Measured properties

By experiment, one obtains for Al (polycrystal, for Zn, 613 to 893 K) an activation energy of diffusion of 120.4 kJ/mol.
By experiment, one obtains for Ag (approximate value, for Ag) an activation energy of diffusion of 190 kJ/mol.
By experiment, one obtains for Nb (for H, 300 to 600 K) an activation energy of diffusion of 10.2 kJ/mol.
By experiment, one obtains for Fe (Im-3m, α, non-magnetic (paramagnetic) α-iron, for Cr) an activation energy of diffusion of 240 kJ/mol.
Measurements on NaAlSiO4 (nepheline, 4He, natural mineral, excess 4He present, for He) yield an activation energy of diffusion of 134 kJ/mol.